{"formula": "Gd2(MoO4)3 (at 532.1 nm, along c)", "source": "experimental", "refractive index": 1.9102}
{"formula": "LiAlSi2O6 (C2/m, at 589 nm, spodumene, least principal value)", "source": "experimental", "refractive index": 1.65}
{"formula": "SiO2 (amorphous, at 550 nm, fused quartz, 298 K)", "source": "experimental", "refractive index": 1.459}
{"formula": "Ca3Al2O6 (at 589 nm, cubic)", "source": "experimental", "refractive index": 1.71}
{"formula": "GaP (at 488 nm)", "source": "experimental", "refractive index": 3.64}
{"formula": "LiB3O5 (at 589 nm, greatest principal value)", "source": "experimental", "refractive index": 1.621}
{"formula": "ZnS (film, infrared region)", "source": "experimental", "refractive index": 2.3}
{"formula": "Cu (film, at 600 nm, evaporated copper)", "source": "experimental", "refractive index": 0.186}
{"formula": "BaTiO3 (at 633 nm, ferroelectric perovskite, 4mm, in the basal plane)", "source": "experimental", "refractive index": 2.39}
{"formula": "ZnSe (at 4000 nm)", "source": "experimental", "refractive index": 2.437}
{"formula": "Cr (at 275 nm)", "source": "experimental", "refractive index": 1.641}
{"formula": "CaMg0.37Fe0.63Si2O6 (at 589 nm, monoclinic pyroxene, minor Al2O3, Fe2O3 and excess MgSiO3/FeSiO3 neglected in composition; averaged over similar samples, middle principal value)", "source": "experimental", "refractive index": 1.7057}